Measured properties

Experiments find that Ag3SbS3 (pyrargyrite) has a unit cell of a = 11.047 Å, c = 8.719 Å.